Laboratory data

According to lab measurements, Pb3In6.67S13 (monoclinic) has a density of 5.7 g/cm³.
According to lab measurements, K2SO4 (c,II, 298 K) has a density of 2.662 g/cm³.
In the laboratory, Na2SO4 (given as specific gravity) shows a density of 2.698 g/cm³.
In the laboratory, Ag2Te (γ, cubic) shows a density of 7.7 g/cm³.
According to lab measurements, KF (260 K) has a density of 2.5329 g/cm³.
In the laboratory, Pu (α, 298 K) shows a density of 19.84 g/cm³.
According to lab measurements, Eu2SiS4 (monoclinic, calculated from X-ray cell, 100 K) has a density of 4.563 g/cm³.
In the laboratory, NH4Fe0.53V0.47BP2O8(OH) (monoclinic, calculated from X-ray cell) shows a density of 2.591 g/cm³.
In the laboratory, SnCl2 (given as specific gravity) shows a density of 3.95 g/cm³.
According to lab measurements, Ba3Ni2Fe24O41 (Z-type hexaferrite) has a density of 5.35 g/cm³.
According to lab measurements, Gd (hcp) has a density of 7.898 g/cm³.
In the laboratory, Pb2O(SO4) (C2/m, lanarkite, X-ray density) shows a density of 6.99 g/cm³.
In the laboratory, Fe3Al (Fm-3m, DO3) shows a density of 6.7 g/cm³.
According to lab measurements, Cs (298 K) has a density of 1.91 g/cm³.
In the laboratory, P (white, crystal or theoretical maximum density) shows a density of 1.82 g/cm³.
In the laboratory, Al(OH)3 (gibbsite) shows a density of 2.4 g/cm³.
In the laboratory, NiCl2(H2O)2 (293 K) shows a density of 2.56 g/cm³.
In the laboratory, CdCO3 (otavite) shows a density of 5.0265 g/cm³.
According to lab measurements, MoCl2 (Cmce) has a density of 3.714 g/cm³.
According to lab measurements, Na2SO4(H2O)10 (mirabilite, printed as specific gravity) has a density of 1.5 g/cm³.
According to lab measurements, Al2O3 (corundum, yellow gem sapphire, specific gravity) has a density of 4 g/cm³.
In the laboratory, Tl4Sn5S12 (triclinic, calculated from lattice parameters) shows a density of 5.57 g/cm³.
According to lab measurements, K2B4O7(H2O)4 (orthorhombic, given as specific gravity) has a density of 1.92 g/cm³.
In the laboratory, HBO2 (Pnma, orthorhombic, HBO2-III) shows a density of 1.78 g/cm³.